Measured properties

compound	Schottky barrier for holes (lab-measured) [eV]
Si (with Ti, 300 K)	0.61